Measured properties

GaAs (approximate, contact annealed at 200 C, with Al) | experimental | Schottky barrier for electrons 0.8 eV
Ge (cleaved surface, with Al) | experimental | Schottky barrier for electrons 0.48 eV
GaAs (2e+17 carriers per cm³, n-type, cleaned in open air, interfacial native oxide, with Pt) | experimental | Schottky barrier for electrons 0.79 eV
CuInSe2 (n-type, with Au) | experimental | Schottky barrier for electrons 0.5 eV
Si ((111) face, n-type, with Pt) | experimental | Schottky barrier for electrons 0.8 eV
ZnO (diode, ideality factor 2.27, with Au) | experimental | Schottky barrier for electrons 0.54 eV
ZnS (vacuum cleaved, with Pd, 300 K) | experimental | Schottky barrier for electrons 1.9 eV
Si ((111) face, zero-bias barrier, vacuum-cleaved surface, with Ag) | experimental | Schottky barrier for electrons 0.68 eV